Experiments find that NbOBr3 (298 K) has a formation enthalpy of -179.3 kcal/mol.
Experiment gives ThP (298 K) a formation enthalpy of -83.2 kcal/mol.
Experiment gives ZnO (P63mc, wurtzite, 298 K) a formation enthalpy of -83.8 kcal/mol.
Experiments find that CaSeO4(H2O)2 (298 K) has a formation enthalpy of -407.9 kcal/mol.
Experiments find that MgCl2 (R-3m, CdCl2 type, 298 K) has a formation enthalpy of -153.3 kcal/mol.
Experiment gives Li2O a formation enthalpy of -145 kcal/mol.
Experiment gives MgBr2 (298 K) a formation enthalpy of -123.9 kcal/mol.
Experiment gives Ca3(PO4)2 (291 K) a formation enthalpy of -983 kcal/mol.
Experiment gives KOH(H2O) (298.15 K) a formation enthalpy of -179 kcal/mol.
Experiments find that CdCl2(HCl)2(H2O)7 (298 K) has a formation enthalpy of -654.8 kcal/mol.
Experiment gives SrC2 (298 K) a formation enthalpy of -18 kcal/mol.
Experiments find that HgS (cinnabar (red)) has a formation enthalpy of -13.9 kcal/mol.